Values from experiment

By experiment, one obtains for SiO2 (polycrystal, α-quartz, average over crystal orientations, 298 K) a thermal conductivity of 7.69 W/(m K).
By experiment, one obtains for Cu0.854Zn0.146 (15 wt% Zn, 293 K) a thermal conductivity of 159 W/(m K).
Measurements on K2Cr2O7 (heat flow parallel to main crystal axis, 273 K) yield a thermal conductivity of 1.7 W/(m K).
Measurements on AlN (ceramic, commercial substrate grade AN242) yield a thermal conductivity of 150 W/(m K).
Measurements on Hf (1000 K) yield a thermal conductivity of 21 W/(m K).
By experiment, one obtains for LaAlO3 (ceramic, 1373 K) a thermal conductivity of 1.87 W/(m K).
By experiment, one obtains for SiO2 (amorphous, vitreous silica, 298 K) a thermal conductivity of 1.2 W/(m K).
Measurements on Si3N4 (ceramic, β, reaction-bonded, post-sintered 1900 °C 6 h, Y2O3/MgSiN2 additives, no Al, 298 K) yield a thermal conductivity of 92 W/(m K).
Measurements on CaSO4 (anhydrite, 298 K) yield a thermal conductivity of 4.77 W/(m K).
By experiment, one obtains for BeO (polycrystal, bromellite, 298 K) a thermal conductivity of 223.3 W/(m K).
By experiment, one obtains for Ag (1200 K) a thermal conductivity of 362 W/(m K).
Measurements on Ti (commercial purity, 273 K) yield a thermal conductivity of 20 W/(m K).
By experiment, one obtains for WS2 (film, CVD-grown bilayer) a thermal conductivity of 53 W/(m K).
Measurements on V (polycrystal, 173.2 K) yield a thermal conductivity of 32 W/(m K).
Measurements on Os (polycrystal, 573.2 K) yield a thermal conductivity of 87 W/(m K).
By experiment, one obtains for SiO2 (amorphous, 1273 K) a thermal conductivity of 3 W/(m K).